{"formula": "Ni0.40Zn0.575Co0.04Fe1.985O3.9975 (ceramic)", "source": "experimental", "Curie temperature [K]": 465}
{"formula": "GdNi0.15Al1.85", "source": "experimental", "Curie temperature [K]": 181}
{"formula": "BaFe12O19 (M-type hexaferrite)", "source": "experimental", "Curie temperature [K]": 720}
{"formula": "Fe (bcc)", "source": "experimental", "Curie temperature [K]": 1042}